| Material | Bandgap (eV) |
|---|---|
| Cs2Au2Br6 | 1.6 |
| antimony selenobromide | 1.84 |